Reported measurements

- SiO2 (amorphous, mean over 0-1000 C, 273 to 1273 K): thermal conductivity (experimental) 2 W/(m K)
- Cs8Zn4Sn42 (Pm-3n, clathrate-I, 298 K): thermal conductivity (experimental) 1.5 W/(m K)
- C (diamond, approximate, pure diamond, 310 K): thermal conductivity (experimental) 2000 W/(m K)
- Ag (273 K): thermal conductivity (experimental) 435 W/(m K)
- VN (fcc): thermal conductivity (experimental) 11.3 W/(m K)
- Al (pure, 293 K): thermal conductivity (experimental) 231 W/(m K)
- Al2SiO4F2 (topaz, along a, 366 K): thermal conductivity (experimental) 16.3 W/(m K)
- Si0.99H0.01 (amorphous, film, hydrogenated, sputtered, 0.2-1.5 um thick, 300 K): thermal conductivity (experimental) 1.6 W/(m K)
- Si (film, heavily doped polycrystalline film, 1.6e20 cm-3): thermal conductivity (experimental) 17 W/(m K)
- UO2 (O/U 2.00, 9.6% porosity, 1070 K): thermal conductivity (experimental) 2.98 W/(m K)
- Pt (Fm-3m, 500 K): thermal conductivity (experimental) 70 W/(m K)
- Be3Al2Si6O18 (P6/mcc, beryl, natural aquamarine, along c, 366 K): thermal conductivity (experimental) 5.45 W/(m K)